Reported measurements

As measured, YB6 (Pm-3m, simple cubic CsCl structure) is found to have a work function of 2.2 eV.
LaB6 (film, coating on Ta, activated by heating) was studied experimentally, and its work function equals 2.7 eV.
Si ((100) face, n-type) was studied experimentally, and its work function equals 4.8 eV.
Ag was studied experimentally, and its work function equals 4.5 eV.